Another example is SrBi2Ta2O9, with a bandgap of around 4.0 eV. Consider SrGa2O4, which has a bandgap of approximately 4.7 eV.